Experimental results

Experiment gives SnTe (cubic, 298 K) a unit cell of a = 6.33 Å.

Experiment gives Li5SiAs3 (cubic, disordered fluorite-related) a unit cell of a = 6.05 Å.

Experiments find that Co2SiO4 (Fd-3m, spinel, high-pressure phase) has a unit cell of a = 8.14 Å.

Experiments find that NiMn (P4/mmm, film, L1_0 (CuAu-I type), face-centred tetragonal cell, 15 nm film on Fe4N/mica, unbent) has a unit cell of a = 3.6 Å, c = 3.73 Å.